composition, source, cohesive energy [kJ/mol]
"Dy (sublimation enthalpy at 25 C, 298 K)", lab-measured, 290.4
"Y (standard enthalpy of atomization, 298 K)", lab-measured, 423
Pd (standard enthalpy of atomisation), lab-measured, 376.6
Ag (standard atomisation enthalpy), lab-measured, 285
Na, lab-measured, 108.4
"In (enthalpy of atomization at 298 K, 298 K)", lab-measured, 244
Fe (enthalpy of atomization), lab-measured, 415
"Ce (ccp, atomization enthalpy at 298.15 K, not 0 K, 298.15 K)", lab-measured, 423
"C (diamond, 0 K)", lab-measured, 709
Ta (standard enthalpy of atomisation), lab-measured, 781
"Mg (standard enthalpy of atomisation from the element's standard state, not 0 K energy)", lab-measured, 147
Ni (heat of atomization), lab-measured, 427
"Co (standard sublimation enthalpy, 298 K)", lab-measured, 426.7
In (heat of atomisation), lab-measured, 243.3
"U (enthalpy of atomisation at 298.15 K, 298 K)", lab-measured, 536
Ge (heat of sublimation), lab-measured, 374.5
Am (atomisation enthalpy), lab-measured, 284
"As (atomisation enthalpy at 298 K, from standard state, 298 K)", lab-measured, 289
"Ar (solid, standard sublimation enthalpy)", lab-measured, 7.6
"S (enthalpy of atomisation at 298 K, not 0 K, 298 K)", lab-measured, 276.98
"Pd (Fm-3m, fcc)", lab-measured, 376
"C (graphite, standard enthalpy of atomization)", lab-measured, 716.7
V (heat of sublimation), lab-measured, 535.91
"Pt (standard enthalpy of atomisation at 298 K, 298 K)", lab-measured, 566